## FeF3(H2O)3 (tetragonal, 298 K)
Experimental results
density: 2.3 g/cm³

## Pt0.9357Rh0.0643 (composition converted from weight percent)
Experimental results
density: 21 g/cm³